Measured properties

| compound | activation energy of diffusion [kJ/mol], measured |
|---|---|
| Pb (for Pb) | 109 |
| Au (for Sb, 1003 to 1278 K) | 129 |
| Fe (α, for O, 1023 to 1123 K) | 92 |
| Ni (for Ni) | 293 |
| Zr0.85Ca0.15O1.85 (ZrO2 stabilised with 15 mol% CaO, for O) | 113 |
| U (polycrystal, γ, least squares fit to three measurements, for U, 1076 to 1342 K) | 112 |
| Zr (α, chemical diffusion, for N, 1623 to 2023 K) | 239 |
| Co0.15Ni0.85 (intrinsic diffusion in concentration gradient, for Co, 1263 to 1423 K) | 267 |
| Fe0.801Si0.199 (for Fe, 1173 to 1373 K) | 212 |
| NiO (for Ni, 1455 to 2035 K) | 255 |
| NaCl (for Zn, 813 to 993 K) | 102 |
| Pr (for Pr, 1100 to 1200 K) | 123 |